When ZnO (film, at 633 nm) is measured, the refractive index is 1.98. When TiO2 (amorphous, film, at 550 nm, substrate at 30 C) is measured, the refractive index is 1.9. Researchers measured Gd2(MoO4)3 (at 633 nm, mm2 phase, in the basal plane) and found that its refractive index is 1.848. Researchers measured Hg(CN)2 (at 589 nm, along c, 298 K) and found that its refractive index is 1.492. When HNa2PO4(H2O)8 (at 589 nm, least principal value) is measured, the refractive index is 1.443. Researchers measured AgCl (at 589 nm, made by fusion) and found that its refractive index is 2.071. When Cr (film, at 1611 nm) is measured, the refractive index is 3.66. When CaAl2Si2O8 (at 589 nm, anorthite, middle principal value) is measured, the refractive index is 1.584.